Values from experiment

## Be (polycrystal, extruded)
Experimental results
Poisson's ratio: 0.02

## KF (Fm-3m, rock salt, from stiffness constants, along [100])
Experimental results
Poisson's ratio: 0.18

## Be (298 K)
Experimental results
Poisson's ratio: 0.07

## Si (p-type, stress along [111], along [111], 298 K)
Experimental results
Poisson's ratio: 0.18

## TaC (polycrystal, cubic, 293 K)
Experimental results
Poisson's ratio: 0.27

## Al2O3 (R-3c, ceramic, dense, fine-grained)
Experimental results
Poisson's ratio: 0.25

## ZnS (multispectral-grade CVD)
Experimental results
Poisson's ratio: 0.28

## TbB6 (from elastic constants, c12/(c11+c12), along [100], 200 K)
Experimental results
Poisson's ratio: 0.098

## Ti2AlC (MAX phase, hexagonal)
Experimental results
Poisson's ratio: 0.17

## CaMg(CO3)2 (trigonal, Hill average of single-crystal stiffnesses, 298 K)
Experimental results
Poisson's ratio: 0.292

## AlAs (stress along [010], transverse strain along [001], along [010], 300 K)
Experimental results
Poisson's ratio: 0.324

## S (amorphous, glassy, 273 K)
Experimental results
Poisson's ratio: 0.379

## Sm0.58Y0.42S (Fm-3m, NaCl type, transverse strain along [001], along [110])
Experimental results
Poisson's ratio: -0.195

## Y2O3 (polycrystal, cubic, 298 K)
Experimental results
Poisson's ratio: 0.292

## SiC
Experimental results
Poisson's ratio: 0.2

## Tb
Experimental results
Poisson's ratio: 0.255